Reported measurements

Experiments find that Pb0.50Sn0.50Te (Fm-3m, 4.5e+20 carriers per cm³, NaCl type, susceptibility mass, p-type, Drude fit, 77 K) has a hole mass of 0.39 m_e.